Experimental results

Os (273 to 373 K) | measured | thermal conductivity 86.9 W/(m K)
SiC (ceramic, sintered, density 3.15 g/cm3, 1273 K) | measured | thermal conductivity 45 W/(m K)